Measured properties

Measurements on MgSO4 (at 500 kHz, 293 K) yield a static permittivity of 8.2.

Measurements on MgO (cubic, at 10 kHz, 298 K) yield a static permittivity of 9.65.

By experiment, one obtains for CaCO3 (aragonite, at 75 cm wavelength, along c) a static permittivity of 7.13.

By experiment, one obtains for K2Mo2O7 (ceramic, microwave, cold sintered, 94.1% dense) a static permittivity of 9.8.

By experiment, one obtains for PbS (Fm-3m, rock salt, 300 K) a static permittivity of 190.

By experiment, one obtains for CdGeAs2 (in the basal plane, 300 K) a static permittivity of 15.2.

Measurements on Si3N4 (RF substrate value) yield a static permittivity of 7.5.

By experiment, one obtains for NdW0.5Ti1.5O6 (ceramic, microwave frequency) a static permittivity of 42.

Measurements on GdTiTaO6 (ceramic, microwave frequency) yield a static permittivity of 37.9.

Measurements on ZnS (cubic (-43m)) yield a static permittivity of 8.37.

Measurements on LiNbO3 (R3c, unclamped, along a) yield a static permittivity of 84.

By experiment, one obtains for BaZr0.25Ti0.75O3 (film, perovskite, polycrystalline 0.4 um film on Pt/Ti/SiO2/Si, zero field, low frequency, 293 K) a static permittivity of 507.

By experiment, one obtains for KH2PO4 (KDP, unclamped, in the basal plane) a static permittivity of 42.

By experiment, one obtains for Gd2O3 (film, approximate value, epitaxial (110) film on GaAs (100)) a static permittivity of 10.

Measurements on Ba0.95Ca0.05Ti0.92Sn0.08O3 (ceramic, O-T phase boundary, 298 K) yield a static permittivity of 4800.

By experiment, one obtains for NdYBaZn0.45Cu0.55O5 (ceramic, at microwave frequency) a static permittivity of 16.

Measurements on SiO2 (amorphous, approximate) yield a static permittivity of 3.9.

By experiment, one obtains for K0.67Ba0.33Ga1.33Ge2.67O8 (C2/m, ceramic, microwave, at ~13 GHz) a static permittivity of 6.9.

By experiment, one obtains for CuCl (F-43m, zincblende, frequency-independent, 83 K) a static permittivity of 7.4.

By experiment, one obtains for CaCO3 (calcite, static, along c) a static permittivity of 8.29.

Measurements on K0.5Na0.5NbO3 (monoclinic, at 100 kHz, along [1-31], 298 K) yield a static permittivity of 1015.

By experiment, one obtains for GaAs (300 K) a static permittivity of 13.1.

Measurements on Bi0.5Na0.5TiO3 (film, thin film on Pt/Ti/SiO2/Si, 298 K) yield a static permittivity of 277.

By experiment, one obtains for Ba0.67Sr0.33TiO3 (ceramic, at 1 kHz, under 0.6 V/um bias, approximate, 298 K) a static permittivity of 8800.

Measurements on BaSO4 (barite, along principal axis 1) yield a static permittivity of 8.1.

By experiment, one obtains for Ba3.9La9.4Ti18O54 (ceramic, microwave frequency, sintered without hot pressing) a static permittivity of 96.

Measurements on BaZr0.25Ti0.75O3 (film, perovskite, zero field, at 7.9 GHz, textured film on LaAlO3, 298 K) yield a static permittivity of 413.

By experiment, one obtains for InP (cubic) a static permittivity of 12.6.

Measurements on Bi2(Zn0.3333Nb0.6667)2O7 (Fd-3m, film, cubic pyrochlore, sol-gel film fired at 650 °C) yield a static permittivity of 100.

Measurements on Ca2LaTaO6 (ceramic, microwave frequency) yield a static permittivity of 23.

By experiment, one obtains for BaTi4O9 (ceramic, approximate, microwave dielectric) a static permittivity of 39.

By experiment, one obtains for SiO2 (amorphous, fused quartz, at 1 MHz, 293 K) a static permittivity of 3.8.